- BiB3O6 (α, 298 K): piezoelectric coefficient d25 (measured) 4.3 pC/N
- Li2SO4(H2O) (left crystal, Y parallel b, Z parallel c): piezoelectric coefficient d25 (measured) -7.14 pC/N